{"formula": "BaPb0.75Bi0.25O3 (perovskite)", "source": "measured", "superconducting temperature [K]": 11.7}
{"formula": "Bi2Sr2CaCu2O8", "source": "measured", "superconducting temperature [K]": 82}
{"formula": "Nb60Rh40 (amorphous, metallic glass)", "source": "measured", "superconducting temperature [K]": 4.8}
{"formula": "Sn0.84In0.16Te (bulk)", "source": "measured", "superconducting temperature [K]": 2.14}